{"formula": "NaF", "source": "measured", "shear modulus [GPa]": 30.7}
{"formula": "Ni76P24 (amorphous, film, in-plane shear modulus, in the basal plane)", "source": "measured", "shear modulus [GPa]": 35}
{"formula": "Fe (298 K)", "source": "measured", "shear modulus [GPa]": 80}
{"formula": "AlSb (F-43m, zincblende, on (111) plane, derived from elastic constants, along in (111) plane)", "source": "measured", "shear modulus [GPa]": 28.89}
{"formula": "Ni79P21 (amorphous, 283 K)", "source": "measured", "shear modulus [GPa]": 40.7}
{"formula": "SiO2 (amorphous)", "source": "measured", "shear modulus [GPa]": 31.1}
{"formula": "Al2O3 (isotropic average from single-crystal moduli, 300 K)", "source": "measured", "shear modulus [GPa]": 163}
{"formula": "Mg2Al4Si5O18 (ceramic, cordierite, 97% dense)", "source": "measured", "shear modulus [GPa]": 50.3}
{"formula": "Au", "source": "measured", "shear modulus [GPa]": 29.3}
{"formula": "SrO (Fm-3m, rocksalt)", "source": "measured", "shear modulus [GPa]": 59}
{"formula": "Pt (Fm-3m, fcc)", "source": "measured", "shear modulus [GPa]": 64}
{"formula": "Sm (polycrystal, 300 K)", "source": "measured", "shear modulus [GPa]": 19.9}